Measured properties

As measured, As2O3 (claudetite, 298 K) is found to have a formation enthalpy of -654.8 kJ/mol.

As measured, ThN (cubic, 298 K) is found to have a formation enthalpy of -378.7 kJ/mol.

Ni3Sn (298 K) was studied experimentally, and its formation enthalpy equals -97.3 kJ/mol.

CsHF2 (298 K) was studied experimentally, and its formation enthalpy equals -923.8 kJ/mol.

SrSe (298.15 K) was studied experimentally, and its formation enthalpy equals -406 kJ/mol.

As measured, ZnSe (F-43m, stilleite) is found to have a formation enthalpy of -163 kJ/mol.

As measured, SnBr4 (298 K) is found to have a formation enthalpy of -406.1 kJ/mol.

As measured, Mg3Ce is found to have a formation enthalpy of -71.8 kJ/mol.

As measured, PbS (galena, 298.15 K) is found to have a formation enthalpy of -98.3 kJ/mol.

AlH3 (α, 298 K) was studied experimentally, and its formation enthalpy equals -11.42 kJ/mol.

As measured, CsO2 (298 K) is found to have a formation enthalpy of -289.5 kJ/mol.

NbO2 (298 K) was studied experimentally, and its formation enthalpy equals -798.15 kJ/mol.

As measured, Co3S4 (linnaeite, 298 K) is found to have a formation enthalpy of -347.5 kJ/mol.

As measured, NbO (298 K) is found to have a formation enthalpy of -412 kJ/mol.

CaFeSi2O6 (clinohedenbergite, assessed, adjusted to phase-equilibrium data, 298 K) was studied experimentally, and its formation enthalpy equals -2839 kJ/mol.

Cu2S (α, 298 K) was studied experimentally, and its formation enthalpy equals -82 kJ/mol.

As measured, ScBr3 (298 K) is found to have a formation enthalpy of -751 kJ/mol.

FeCO3 (R-3c, siderite, 298 K) was studied experimentally, and its formation enthalpy equals -741 kJ/mol.

As measured, TlCl (cubic, 298 K) is found to have a formation enthalpy of -204.2 kJ/mol.

CaI2 (298 K) was studied experimentally, and its formation enthalpy equals -535.1 kJ/mol.

HgF2 (Fm-3m, fluorite (C1), 298.15 K) was studied experimentally, and its formation enthalpy equals -422.6 kJ/mol.

As measured, CuO (granular form, 298.15 K) is found to have a formation enthalpy of -161.5 kJ/mol.

Mg5Al2Si3O10(OH)8 (clinochlorite, 298 K) was studied experimentally, and its formation enthalpy equals -8928 kJ/mol.

As measured, SnI4 (Pa-3, 298.15 K) is found to have a formation enthalpy of -215.3 kJ/mol.